Laboratory data

Experiments find that TiC has a microindentation hardness of 2850 kgf/mm².